Reported measurements

composition, source, resistivity [μΩ cm]
"Cu0.977Al0.023 (polycrystal, 300 K)", lab-measured, 4.65
"Th (ideal, residual resistivity subtracted, 250 K)", lab-measured, 12.7
"Cu (conductivity, purest electrolytic copper, 293 K)", lab-measured, 1.673
"Mo (polycrystal, conductivity, >99% pure, annealed, 298 K)", lab-measured, 5.21
"Au0.35Pd0.65 (approximate maximum of alloy series, about 50 wt% Au)", lab-measured, 27.5
"Cu (ideal, residual resistivity subtracted, 273 K)", lab-measured, 1.55
"Rb (electrical conductivity, 273 K)", lab-measured, 11.6
"Al69.7Ni20.3Co10 (decagonal quasicrystal, along periodic axis, along c, 298 K)", lab-measured, 40
Au0.9816Pd0.0184 (273 K), lab-measured, 2.69
"Au0.684Pd0.316 (80 wt% Au, 273 K)", lab-measured, 12.75
"Li (Im-3m, bcc, ideal resistivity, impurity part subtracted, 273.15 K)", lab-measured, 8.5
"Cu2SnTe3 (conductivity, metallic, 298 K)", lab-measured, 71.429
Mo, lab-measured, 5.21
CdAg (298 K), lab-measured, 6.6
"C (polycrystal, graphite, pyrolytic graphite, in the basal plane, 1366 K)", lab-measured, 400
La5Si3 (293 K), lab-measured, 365
"Tb (P63/mmc, α, in the basal plane, 298 K)", lab-measured, 123.5
"Ta (bcc, 293 K)", lab-measured, 13.5
CeCu2Si2 (300 K), lab-measured, 90
"Al0.989Mg0.011 (99 wt% Al, 293 K)", lab-measured, 3.18
"Cd (conductivity, 273 K)", lab-measured, 6.67
"Cu0.140Ni0.860 (15 wt% Cu, 300 K)", lab-measured, 23.85
Cu (electrical conductivity), lab-measured, 1.67
"Li (conductivity, rounded to integer)", lab-measured, 9.09
"Hf (P63/mmc, hcp, 295 K)", lab-measured, 30.3
"Bi (polycrystal, 298 K)", lab-measured, 148
"Pu (Im-3m, epsilon, bcc, high-temperature phase, not at room temperature)", lab-measured, 114
Ho (298 K), lab-measured, 90.9
"TiSi2 (film, sputtered Ti on Si, annealed 700 C 60 s)", lab-measured, 15
Fe (bcc), lab-measured, 10.1
"Ag0.397Pd0.603 (40 wt% Ag, 400 K)", lab-measured, 42.3
"TaN (hexagonal, 2840 K)", lab-measured, 116